ThIr is a metal, with no energy gap.

Ir₅Th is a metallic conductor, and has no energy gap.